As measured, Ca5H2(AsO4)4(H2O)5 (at 589 nm, vladimirite, least principal value) is found to have a refractive index of 1.65.

PbWO4 (I41/a, at 589 nm, stolzite, relative to air, in the basal plane) was studied experimentally, and its refractive index equals 2.2685.